Values from experiment

formula, source, density [g/cm³]
Na2B4O7(H2O)10 (powder), lab-measured, 1.72
Ce2S3 (γ), lab-measured, 5.19
Pu (δ), lab-measured, 15.81
"CaO2(H2O2)2 (α, monoclinic)", lab-measured, 2.553
"AuAgS (petrovskaite, X-ray density)", lab-measured, 9.44
"PbTe (Fm-3m, rock salt)", lab-measured, 8.19
"ZrO2 (cubic, theoretical (fully dense))", lab-measured, 6.09
"Cu2In4Te7 (F-43m, sphalerite, experimental, not X-ray)", lab-measured, 5.93
Ca2Si4O10(H2O)4 (gyrolite), lab-measured, 2.5
"HgCl (calomel, 298 K)", lab-measured, 7.166
"I (specific gravity, water at 0 C = 1)", lab-measured, 4.95
"PuO2 (theoretical density, 298 K)", lab-measured, 11.45
"Cu5FeS4 (bornite, from specific gravity)", lab-measured, 5.08
NiSe (mäkinenite), lab-measured, 7.22
"MgSO3(H2O)6 (hexagonal, calculated from unit cell)", lab-measured, 1.723
"Al4.8Si1.2O9.6 (Pbam, mullite)", lab-measured, 3.12
Cu (standard conditions), lab-measured, 8.93
Sb2Te3 (300 K), lab-measured, 6.5
Mo2C, lab-measured, 9.1
"InSb (zinc blende, solid at the melting point, 808 K)", lab-measured, 5.74
"MgV3O8 (orthorhombic, calculated crystallographic density)", lab-measured, 3.42
"NH4In(SO4)2(H2O)12 (cubic phase I, 298 K)", lab-measured, 1.872
"MnTiO3 (pyrophanite, specific gravity of mineral)", lab-measured, 4.54
Pt0.856Ru0.144, lab-measured, 20.27